Values from experiment

K2Na2Sn3S8 (monoclinic) by measurement -> unit cell a = 11.24 Å, b = 7.548 Å, c = 18.263 Å
KO2 (I4/mmm, CaC2 type) by measurement -> unit cell c = 6.74 Å
Ag2MnGeS4 (orthorhombic) by measurement -> unit cell a = 7.947 Å, b = 6.892 Å, c = 6.527 Å
KB6 (cubic) by measurement -> unit cell a = 4.233 Å
NaYF4 (Fm-3m, fluorite, Na and Y disordered on Ca sites) by measurement -> unit cell a = 5.459 Å
ZnSiAs2 (I-42d, chalcopyrite, 298 K) by measurement -> unit cell a = 5.611 Å
SrO (Fm-3m, rock-salt) by measurement -> unit cell a = 5.134 Å
Fe2B (body-centered tetragonal) by measurement -> unit cell a = 5.078 Å, c = 4.249 Å
CsBrO3 (R3m, G0_7 type) by measurement -> unit cell a = 6.47 Å, c = 8.18 Å
TmFeO3 (distorted perovskite) by measurement -> unit cell a = 5.251 Å, b = 5.576 Å, c = 7.584 Å
NiP2 (NiP2 type, monoclinic) by measurement -> unit cell b = 5.617 Å
PrO2 (Fm-3m, fluorite or antifluorite type) by measurement -> unit cell a = 5.401 Å
Cr2CdO4 (Fd-3m, spinel) by measurement -> unit cell a = 8.58 Å
KMo5O15(OH)(H2O)2 (P63/m) by measurement -> unit cell a = 10.55 Å, c = 3.727 Å
NbS2Cl2 (NbS2Cl2 type, monoclinic, C2/m cell) by measurement -> unit cell c = 6.698 Å
Zr3Zn2 (tetragonal) by measurement -> unit cell a = 7.633 Å, c = 6.965 Å